Experimental results

| compound | linear thermal expansion coefficient [10⁻⁶/K], lab-measured |
|---|---|
| Ce (averaged over crystal directions, 950 K) | 9.1 |